Reported measurements

In the laboratory, Pd (for H) shows a diffusion prefactor D0 of 0.0053 cm²/s. In the laboratory, U (Im-3m, γ (bcc), high-temperature linear part of Arrhenius plot, for Mn) shows a diffusion prefactor D0 of 0.000181 cm²/s.